Measured properties

composition & method & elastic constant C11 [GPa] \\
\hline
Gd (P63/mmc, α, close-packed hexagonal, 300 K) & experiment & 67.83 \\
Si (293 K) & experiment & 165 \\
Gd3Sc2Ga3O12 (Ia-3d, garnet) & experiment & 277.4 \\
LiH (natural Li isotopes, adiabatic, 298 K) & experiment & 66.33 \\
Ag3AsS3 (trigonal, 298 K) & experiment & 57 \\
Al (Fm-3m, fcc, 298 K) & experiment & 107 \\
Cr2O3 (R-3c, 298 K) & experiment & 374 \\
Hg2Cl2 (calomel, 293 K) & experiment & 18.9 \\
Be (P63/mmc, hcp α, 99.1% pure, 573 K) & experiment & 258.3 \\
Ge (298 K) & experiment & 129.8 \\
Fe (α) & experiment & 231.4 \\
Cu (adiabatic, 0 K) & experiment & 176.2 \\
Ag0.3Zn0.7 (P63/mmc, hcp) & experiment & 130 \\
Li2B4O7 (298 K) & experiment & 128.4 \\
CaF2 (Fm-3m, fluorite) & experiment & 162.8 \\
HoNi2B2C (77 K) & experiment & 294.7 \\
GaAs (zincblende, 300 K) & experiment & 119 \\
K2Pt(CN)4Br0.3(H2O)3 (zero sound, protonated, tetragonal, 290 K) & experiment & 36 \\
Si (adiabatic, 298 K) & experiment & 165.77 \\
NaFe3B3Al6Si6O27(OH)3F (schorl (tourmaline)) & experiment & 306 \\
Na (Im-3m, bcc, 298 K) & experiment & 7.68 \\
H2 (solid, deuterium (D2), 4.2 K) & experiment & 0.82 \\
Fe (rounded, listed as longitudinal stiffness, 298 K) & experiment & 240 \\
BaF2 (cubic) & experiment & 90.1 \\
Ag0.9760Zn0.0240 (298 K) & experiment & 120.9 \\
GaPO4 (alpha-quartz type, 298 K) & experiment & 66.58 \\
Zn (P63/mmc, hcp) & experiment & 164 \\
Cu (500 K) & experiment & 161.5 \\
Ge (high purity, 77 K) & experiment & 131.1 \\
TiB2 & experiment & 648.3 \\
Gd (hexagonal, 298 K) & experiment & 66.7 \\
SiC (hexagonal, 298 K) & experiment & 500 \\